FeOOH (Pnma, goethite, second-order Birch-Murnaghan fit, K' fixed at 4, 298 K) by measurement -> bulk modulus 120 GPa